By experiment, one obtains for SiC (p-type, lightly doped, with CoSi2) a Schottky barrier for holes of 1.9 eV.
By experiment, one obtains for CdTe (p-type, with Au) a Schottky barrier for holes of 0.6 eV.
By experiment, one obtains for CuInSe2 (effective, ideality factor 1.04, with Al) a Schottky barrier for holes of 0.52 eV.
Measurements on InP (vacuum cleaved, with Au, 300 K) yield a Schottky barrier for holes of 0.76 eV.